As measured, Fe2(SO4)3(H2O)7 (at 589 nm, kornelite, artificial crystals, middle principal value) is found to have a refractive index of 1.586.
As measured, AlO(OH) (at 589 nm, boehmite, single value) is found to have a refractive index of 1.65.
As measured, Mg6H4(BO3)4(SO4)2(H2O)7 (at 589 nm, sulfoborite, middle principal value) is found to have a refractive index of 1.54.
As measured, Pb2SO4(OH)2 (at 589 nm) is found to have a refractive index of 1.93.
BN (film, sputtered film, visible range) was studied experimentally, and its refractive index equals 1.67.
As measured, Ta2O5 (film, nominal value for optical coatings) is found to have a refractive index of 2.1.
Nd0.05Gd0.95Al3(BO3)4 (at 589.3 nm, in the basal plane, 376 K) was studied experimentally, and its refractive index equals 1.7768.
As measured, Al2O3 (film, at 1600 nm, substrate at 40 C) is found to have a refractive index of 1.56.